## C
Experimental results
work function: 4.45 eV